According to lab measurements, CsH (298 K) has a formation enthalpy of -54 kJ/mol.

According to lab measurements, CoI2 (trigonal) has a formation enthalpy of -96 kJ/mol.

According to lab measurements, Al2SiO5 (sillimanite, 298 K) has a formation enthalpy of -2587.8 kJ/mol.

According to lab measurements, Al2SiO5 (sillimanite, 298.15 K) has a formation enthalpy of -2573.6 kJ/mol.

In the laboratory, Mn2SiO4 (tephroite, 298 K) shows a formation enthalpy of -1725 kJ/mol.

In the laboratory, Cs2S (298 K) shows a formation enthalpy of -339.7 kJ/mol.

According to lab measurements, Cd3H2(SeO3)4 (298 K) has a formation enthalpy of -2306 kJ/mol.

In the laboratory, HgF2 (298 K) shows a formation enthalpy of -397.7 kJ/mol.

According to lab measurements, LuPt (298 K) has a formation enthalpy of -236.8 kJ/mol.

In the laboratory, VO2 (298 K) shows a formation enthalpy of -718 kJ/mol.

In the laboratory, C8K (from graphite and excess metal) shows a formation enthalpy of -32.5 kJ/mol.

In the laboratory, P (red, relative to white phosphorus, 298 K) shows a formation enthalpy of -17 kJ/mol.